Reported measurements

According to lab measurements, TiO2 (Pbca, brookite, natural mineral) has a refractive index of 2.586.

In the laboratory, W (at 1239.8 nm) shows a refractive index of 3.14.

According to lab measurements, Sn (film, at 730 nm, 293 K) has a refractive index of 2.18.

In the laboratory, BN (polycrystal, at 149900 nm, hexagonal, pyrolytic BN, zero porosity, at 2 THz, extraordinary, along c) shows a refractive index of 1.915.

In the laboratory, BaCdBr4(H2O)4 (triclinic, red light, middle principal value) shows a refractive index of 1.693.

In the laboratory, K4Ca(Si2O5)3 (at 589 nm, least principal value) shows a refractive index of 1.535.

According to lab measurements, Fe (film, at 550 nm, indicative, varies with preparation) has a refractive index of 2.891.

According to lab measurements, ZrO2 (at 589 nm, baddeleyite) has a refractive index of 2.2.

In the laboratory, Na2Ca(CO3)2 (at 589 nm, in the basal plane) shows a refractive index of 1.547.

According to lab measurements, HgS (at 589 nm, α, cinnabar, in the basal plane) has a refractive index of 2.854.

In the laboratory, ZnSe (at 10000 nm, Irtran-4) shows a refractive index of 2.41.

According to lab measurements, ZnS (polycrystal, approximate, hot-pressed, infrared) has a refractive index of 2.25.

In the laboratory, Y2O3 (Ia-3, at 589 nm, C) shows a refractive index of 1.915.

According to lab measurements, CdTe (transparent region) has a refractive index of 2.7.

According to lab measurements, Si (Fd-3m, at 6000 nm, diamond) has a refractive index of 3.42.

According to lab measurements, Mo (at 578 nm, bulk sample) has a refractive index of 3.18.

According to lab measurements, LiTiCl4 (least principal value) has a refractive index of 1.876.

In the laboratory, CdTe (at 5300 nm) shows a refractive index of 2.71.

According to lab measurements, SiO2 (P42/mnm, at 589 nm, stishovite, synthetic, along c) has a refractive index of 1.845.

According to lab measurements, GaP (at 700 nm, average of ten prisms, undoped to 1e18 cm-3 doped, 297.65 K) has a refractive index of 3.2462.

In the laboratory, KCa2AlBe2Si12O30(H2O)0.5 (at 589 nm, milarite, along c) shows a refractive index of 1.529.

In the laboratory, Si3N4 (amorphous, at 193 nm, 298 K) shows a refractive index of 2.6.

According to lab measurements, Co (at 633 nm) has a refractive index of 2.2126.

In the laboratory, SrSO4 (at 589 nm, celestine, least principal value, 376 K) shows a refractive index of 1.6202.

In the laboratory, Rb2Ni(SO4)2(H2O)6 (at 431 nm, least principal value) shows a refractive index of 1.4996.

According to lab measurements, LiNbO3 (R3c, at 1064 nm, along c, 298 K) has a refractive index of 2.156.

In the laboratory, CaWO4 (at 589 nm, middle principal value) shows a refractive index of 1.92.

According to lab measurements, NaCl (at 1500 nm, 293 K) has a refractive index of 1.5284.

According to lab measurements, CaSO4(H2O)2 (at 535 nm, gypsum, greatest principal value, 285 K) has a refractive index of 1.5325.

According to lab measurements, CaMgAsO4F (at 589 nm, tilasite, greatest principal value) has a refractive index of 1.675.

According to lab measurements, CaAl2Si6O16(H2O)5 (P21, at 589 nm, goosecreekite, greatest principal value) has a refractive index of 1.502.

In the laboratory, Al4SiO8 (2:1 mullite, approximate average index) shows a refractive index of 1.66.